Bandgap
- PRuTi: 0 eV
- BaNi2P2: 0 eV